Reported measurements

By experiment, one obtains for TiO2 (film, indirect Tauc plot, chemical bath film annealed at 700 C, Tauc plot) an optical gap of 2.88 eV.
Measurements on CdS (film, cubic (zincblende), chemical bath deposited on ITO, annealed in H2+N2 at 250 C, optical transmission and reflection, 298 K) yield an optical gap of 2.37 eV.
By experiment, one obtains for Na2Ti3O7 (pristine, undoped, UV-vis diffuse reflectance) an optical gap of 3.7 eV.
Measurements on CeRu4Sb12 (Im-3, filled skutterudite, optical) yield an optical gap of 0.05 eV.
Measurements on Si0.67H0.33 (amorphous, film, a-Si:H, 33 at.% H, deposited at 75 C, Tauc plot) yield an optical gap of 2.0 eV.
By experiment, one obtains for Si0.91H0.09 (amorphous, film, hydrogenated a-Si, as-deposited, before implantation, optical absorption) an optical gap of 1.6 eV.
By experiment, one obtains for ZrSe3 (ZrSe3 type, diffuse reflectance spectroscopy) an optical gap of 1.11 eV.
Measurements on NdVO4 (I41/amd, zircon, direct, from Urbach-edge fit, optical absorption, 298 K) yield an optical gap of 3.72 eV.